compound, source, Grüneisen parameter
"Co (derived from tabulated expansion, bulk modulus, density and specific heat)", lab-measured, 2.271
W, lab-measured, 1.8
KCl (283 K), lab-measured, 1.47
"NaBr (Fm-3m, NaCl structure)", lab-measured, 1.65